[lab-measured] HfB2 (P6/mmm, C32): linear thermal expansion coefficient = 5.3 10⁻⁶/K
[lab-measured] NaCl (fcc, 400 K): linear thermal expansion coefficient = 43 10⁻⁶/K
[lab-measured] Al0.03Ga0.97As: linear thermal expansion coefficient = 5.4 10⁻⁶/K
[lab-measured] Fe0.905Co0.095 (provisional evaluated values, well-annealed alloy, 10 wt% Co, 500 K): linear thermal expansion coefficient = 12 10⁻⁶/K
[lab-measured] Co (573 to 673 K): linear thermal expansion coefficient = 15 10⁻⁶/K
[lab-measured] BaB2O4 (R3c, β, in the basal plane): linear thermal expansion coefficient = 4 10⁻⁶/K
[lab-measured] ThO2 (Fm-3m, thorianite, fluorite type): linear thermal expansion coefficient = 9.5 10⁻⁶/K
[lab-measured] SiC (6H, along a): linear thermal expansion coefficient = 4.2 10⁻⁶/K